compound & method & activation energy of diffusion [eV] \\
\hline
SiO2 (amorphous, film, arsenosilicate glass source, 2.5 mol %, Ar, for As) & experiment & 4.04 \\